Laboratory data

InP by measurement -> bulk modulus 71.1 GPa
OsB2 by measurement -> bulk modulus 365 GPa
NaCl (Fm-3m, NaCl type) by measurement -> bulk modulus 24.4 GPa
KMgF3 (Pm-3m, perovskite, adiabatic, 293 K) by measurement -> bulk modulus 75.11 GPa